Values from experiment

- La1.4Sr1.6Mn2O7 (polycrystal, apical Mn-O(1), shared between layers, for Mn-O, 298 K): bond length (experimental) 2 Å
- NbPS (Immm, powder, for Nb-P): bond length (experimental) 2.6 Å